Na0.04Ca0.96Al1.96Si2.04O8 (anorthite, 273 K) | lab-measured | heat capacity 194 J/(mol K)
Pb3O4 (298.15 K) | lab-measured | heat capacity 146.7 J/(mol K)
Pb3(PO4)2 (hexagonal, 298 K) | lab-measured | heat capacity 257.94 J/(mol K)
Sm2O3 (Ia-3, Mn2O3 type, 298 K) | lab-measured | heat capacity 114 J/(mol K)
Li (273 K) | lab-measured | heat capacity 22.96 J/(mol K)
Zn2SiO4 (R-3, phenakite type) | lab-measured | heat capacity 123.4 J/(mol K)
B4C (298 K) | lab-measured | heat capacity 53.76 J/(mol K)
KNO3 (273 K) | lab-measured | heat capacity 90.5 J/(mol K)
MgCl2(H2O)1 (298.2 K) | lab-measured | heat capacity 114.9 J/(mol K)
PtSb2 (298.15 K) | lab-measured | heat capacity 68.6 J/(mol K)
KNO3 (293 K) | lab-measured | heat capacity 95 J/(mol K)
Pr (298 K) | lab-measured | heat capacity 27.2 J/(mol K)
Ba(OH)2 (298.15 K) | lab-measured | heat capacity 101.6 J/(mol K)
LiTaO3 (trigonal) | lab-measured | heat capacity 102 J/(mol K)
Sn (β, 293.15 K) | lab-measured | heat capacity 26.88 J/(mol K)
Zn (P63/mmc, hcp, mean over 0-100 C, 273 to 373 K) | lab-measured | heat capacity 24.8 J/(mol K)